## PbB2O4 (298 K)
Measured results
formation enthalpy: -372 kcal/mol

## NpBr3 (298 K)
Measured results
formation enthalpy: -174 kcal/mol

## AlN (hexagonal, 298 K)
Measured results
formation enthalpy: -75.6 kcal/mol

## MnS (298 K)
Measured results
formation enthalpy: -48.2 kcal/mol

## KCl
Measured results
formation enthalpy: -104.6 kcal/mol

## CrCl3 (CrCl3 type, 298 K)
Measured results
formation enthalpy: -132 kcal/mol

## GdTl3 (Pm-3m, AuCu3 type, 298 K)
Measured results
formation enthalpy: -35.22 kcal/mol

## Mg(ClO4)2
Measured results
formation enthalpy: -134.49 kcal/mol